Experiment gives ZrSiO4 (I41/amd, at 589 nm, zircon, high to medium type, in the basal plane) a refractive index of 1.9.